Laboratory data

By experiment, one obtains for Ag (annealed, 473 K) a Young's modulus of 62.51 GPa. By experiment, one obtains for BN (ceramic, hexagonal, hot-pressed, perpendicular to pressing, 973 K) a Young's modulus of 3.45 GPa. By experiment, one obtains for Al2O3 (ceramic, dense sintered, density 3737 kg/m3, 1505 K) a Young's modulus of 310.3 GPa. By experiment, one obtains for WC (ceramic, spark-plasma-sintered) a Young's modulus of 705 GPa. By experiment, one obtains for ZrO2 (ceramic, cubic, approximate) a Young's modulus of 186 GPa. By experiment, one obtains for TaBe11 (polycrystal, pressed, 98.8% dense, 1533 K) a Young's modulus of 179.46 GPa. Measurements on Fe (whisker, along its axis) yield a Young's modulus of 199 GPa. By experiment, one obtains for TiB2 (ceramic, commercial armour grade (Cercom)) a Young's modulus of 538 GPa.